Reported measurements

Experiments find that NpO2 (Fm-3m, fluorite, for Np-O) has a bond length of 2.35 Å.

Experiments find that HCrO2 (for O-H) has a bond length of 1.24 Å.

Experiment gives MgAlBO4 (mean over BO4 tetrahedra, for B-O) a bond length of 1.489 Å.

Experiments find that BeSe (4-coordinated, for Be-Se) has a bond length of 2.22 Å.

Experiments find that P4S5 (P21, terminal P=S double bond, for P-S) has a bond length of 1.94 Å.

Experiments find that Al (Fm-3m, fcc, for Al-Al, 298 K) has a bond length of 2.86 Å.

Experiment gives V2O3 (R-3c, corundum type, mean over coordination polyhedron, for V-O) a bond length of 2.01 Å.

Experiments find that P (Cmce, orthorhombic black, shorter of two bond lengths, for P-P) has a bond length of 2.224 Å.